CrI3 (bilayer, zero applied field) by measurement -> magnetic order antiferromagnetic
TmFe4B (P6/mmm, polycrystal, CeCo4B type) by measurement -> magnetic order ferrimagnetic
CdCr2Se4 (monoclinic, NiAs-related, metastable form quenched from high pressure) by measurement -> magnetic order antiferromagnetic
(NH4)2IrCl6 (Fm-3m, K2PtCl6 type) by measurement -> magnetic order antiferromagnetic